Reported measurements

compound, source, reflectance [%]
"Ag3CuS2 (jalpaite, in air, visible light, rounded)", experimental, 30